Measured properties

composition, source, isomer shift [mm/s]
"FeF2 (against Fe metal, high-spin, for Fe, 77 K)", measured, 1.48
"FeN0.102 (austenite (fcc), vs α-Fe at RT; Fe with no N in first or second shell; ordered-structure fit, for Fe)", measured, -0.11
"Na3Fe(CN)5NH3(H2O) (centre shift relative to sodium nitroprusside at 295 K, for Fe)", measured, 0.26
"Fe3Ge (Pm-3m, cubic L1_2 (ε1), relative to 57Fe in stainless steel, for Fe, 298 K)", measured, 0.3
"SnF4(IF5)2 (relative to β-Sn, for Sn)", measured, -3.36
"LaRu2 (powder, relative to Ru metal, for Ru, 4.2 K)", measured, 0.035
"Eu0.5Y1.5PdSi3 (against SmF3 source, R1 site, for Eu, 2 K)", measured, -8.2
"Fe3(OH)6Cl (green rust GR1, Fe(III) doublet D3, vs alpha-Fe at ambient, for Fe, 20 K)", measured, 0.4
"NpO2 (relative to NpAl2 at 77 K, for Np)", measured, -5.6
"Dy2Fe23B3 (relative to alpha-Fe, 48e1 site, sample listed as amorphous, for Fe, 298 K)", measured, -0.088
"C (diamond, vs alpha-Fe; dilute implanted 57Fe, tetrahedral interstitial site, HTHP diamond, for Fe, 298 K)", measured, 0.03
"FeS2 (pyrite, against alpha-Fe; natural mineral in paleosol, for Fe)", measured, 0.32
"Ni0.8Fe0.2H0.846 (fcc, relative to 57Co in Rh source at 4.2 K, for Fe, 4.2 K)", measured, 0.338
"Fe2(SO4)3 (monoclinic, relative to α-iron foil, Fe(2) site, for Fe, 16.1 K)", measured, 0.56
"Fe3O4 (against metallic Fe; Fe3+ A site, for Fe, 298 K)", measured, 0.25
"EuCu2 (153Eu 103-keV transition, relative to Eu2O3, for Eu, 4.2 K)", measured, 9.8
"Pt (dilute 181Ta impurity in host metal (181W source), relative to Ta metal absorber, for Ta, 298 K)", measured, 2.66
"Cd2Os2O7 (Fd-3m, powder, pyrochlore, relative to Os metal, 189Os, preliminary fit, for Os, 20 K)", measured, 0.7
"SnSe (relative to alpha-Sn, for Sn)", measured, 1.3
"Sn3(AsO4)2 (relative to SnO2, for Sn)", measured, 2.97
"Fe6(OH)12SO4 (green rust GR2, Fe(II) doublet D1, vs alpha-Fe, for Fe, 78 K)", measured, 1.27
"KFeF4 (powder, relative to 57Co in Pd source cooled to liquid nitrogen temperature, for Fe, 300 K)", measured, 0.138
"XeF2 (solid, 129Xe, relative to elemental Xe absorber, for Xe)", measured, 0.1
"NaSb(OH)6 (relative to InSb, for Sb)", measured, 8.9
"Sm2S3 (relative to 149Eu in EuF3 source, for Sm)", measured, 0.03
"Sr2FeMoO6 (polycrystal, tetragonal double perovskite, against metallic iron; second component, partly disordered, annealed 1100 C, for Fe, 10 K)", measured, 0.59
"Fe1.6SiO4 (olivine, against Fe metal; octahedral Fe2+, for Fe, 290 K)", measured, 1.13
"KI (129I 27.8 keV, against CuI, for I)", measured, -0.062
"Zn2SnO4 (inverse spinel, centre shift including second-order Doppler shift, relative to wurtzite ZnO, site 3 of 3, for Zn)", measured, -0.0227
"Rb4Sb2Cl12 (Sb(III) site, relative to SnO2 (or CaSnO3) source, source also at 80 K, for Sb, 80 K)", measured, -19.6
"Sn3(PO4)2 (relative to alpha-Sn, for Sn)", measured, 1.1
"EuTe (Fm-3m, rock-salt, against Eu3+ in samarium oxide, Eu-151 21.6 keV, for Eu)", measured, -12.9